Experiments find that CaCO3 (R-3c, calcite, 298 K) has an elastic constant C12 of 55.4 GPa.

Experiment gives HIO3 (α, constant electric field) an elastic constant C12 of 16.1 GPa.

Experiment gives GaP an elastic constant C12 of 62 GPa.

Experiment gives Th (Fm-3m, α, fcc, 160 K) an elastic constant C12 of 50.52 GPa.

Experiments find that Cd (P63/mmc, hcp (Mg type)) has an elastic constant C12 of 41 GPa.

Experiments find that KCl (Fm-3m, sylvite, 298 K) has an elastic constant C12 of 6.9 GPa.

Experiments find that Ba(NO2)2(H2O) (constant electric field) has an elastic constant C12 of 27.5 GPa.

Experiment gives Fe (bcc) an elastic constant C12 of 135 GPa.

Experiment gives Cs (Im-3m, bcc, 298 K) an elastic constant C12 of 2.1 GPa.

Experiments find that NaI (Fm-3m, NaCl type, 298 K) has an elastic constant C12 of 9.15 GPa.

Experiments find that MgO (cubic, 298 K) has an elastic constant C12 of 95 GPa.

Experiments find that PbSe (Fm-3m, rock salt, 195.8 K) has an elastic constant C12 of 19.8 GPa.